Values from experiment

Ba0.85Ca0.15Ti0.9Zr0.1O3 (ceramic, with 0.3 wt% Li2CO3 added) by measurement -> piezoelectric coefficient d33 512 pC/N
Pb0.94Sr0.05La0.01(Zr0.54Ti0.46)O3 (ceramic, perovskite, poled, 97-98% dense) by measurement -> piezoelectric coefficient d33 640 pC/N
(PbMg0.3333Nb0.6667O3)0.67(PbTiO3)0.33 (poled, small signal) by measurement -> piezoelectric coefficient d33 2820 pC/N
Sr2Bi4Ti5O18 (ceramic, 0.4 wt% MnCO3 doped, ordinarily fired, nonoriented) by measurement -> piezoelectric coefficient d33 26 pC/N
K0.47Na0.53NbO3 ([001]C-poled) by measurement -> piezoelectric coefficient d33 220 pC/N
PbTiO3 (ceramic, doped with 4 at% Nb, highest value) by measurement -> piezoelectric coefficient d33 40 pC/N
BaTiO3 by measurement -> piezoelectric coefficient d33 149 pC/N
PbNb2O6 (ceramic, poled ceramic, thickness oscillation, depends on exact composition) by measurement -> piezoelectric coefficient d33 80 pC/N
Bi0.55Na0.45Fe0.1Ti0.9O3 by measurement -> piezoelectric coefficient d33 93 pC/N
Bi4Ti3O12 (ceramic, W-doped, before 500 °C exposure, 298 K) by measurement -> piezoelectric coefficient d33 17 pC/N
Pb(Zn0.3033Nb0.6067Ti0.09)O3 (rhombohedral, poled along [001], near morphotropic boundary, along [001], 298 K) by measurement -> piezoelectric coefficient d33 1570 pC/N
ZnO (film, c-axis-oriented laser-deposited film on Au/Cr/Si) by measurement -> piezoelectric coefficient d33 8 pC/N